HoNi2B2C (powder, body-centered tetragonal, 10 K) was studied experimentally, and its unit cell equals a = 3.509 Å, c = 10.527 Å.

CaCO3 (powder, hexagonal axes, phase in biochar gasified at 700 C) was studied experimentally, and its unit cell equals a = 4.991 Å, c = 17.079 Å.